Reported measurements

- Fe8N (α'' (tetragonal)): unit cell (experimental) a = 5.72 Å, c = 6.292 Å
- PrAlO3 (low-temperature orthogonal body-centred form, 151 to 205 K): unit cell (experimental) a = 5.34 Å, b = 7.48 Å, c = 5.32 Å
- Gd2(MoO4)3 (orthorhombic, 293 K): unit cell (experimental) b = 10.416 Å, c = 10.696 Å
- Np (P4212, β, tetragonal, 586 K): unit cell (experimental) a = 4.897 Å, c = 3.388 Å
- Ca12Al14O33 (I-43d, cubic, may contain zeolitic water): unit cell (experimental) a = 11.98 Å
- Be2Zr (P6/mmm, C32): unit cell (experimental) a = 3.83 Å, c = 3.25 Å
- Cu8Bi12S22 (hodrushite): unit cell (experimental) a = 27.205 Å, b = 3.927 Å, c = 17.575 Å
- YbH2 (orthorhombic, 298 K): unit cell (experimental) a = 5.889 Å, b = 3.576 Å, c = 6.789 Å
- KHSO4 (mercallite): unit cell (experimental) a = 8.415 Å, b = 9.796 Å, c = 18.967 Å
- Ni5(OH)8OOH (double-layer, similar to C19): unit cell (experimental) a = 3.07 Å, c = 23.2 Å
- H3NBH3 (orthorhombic (low-temperature), 110 K): unit cell (experimental) a = 5.517 Å, b = 4.742 Å, c = 5.02 Å
- CsBrO3 (hexagonal): unit cell (experimental) a = 6.506 Å, c = 8.23 Å
- Y0.95Tb0.05NbO4 (powder, M monoclinic (fergusonite)): unit cell (experimental) a = 7.616 Å, b = 10.942 Å, c = 5.296 Å
- NH4NO3 (V): unit cell (experimental) b = 8.003 Å
- K2ThF6 (β1): unit cell (experimental) a = 6.58 Å, c = 3.82 Å
- ZnGeP2 (I-42d, chalcopyrite): unit cell (experimental) a = 5.46 Å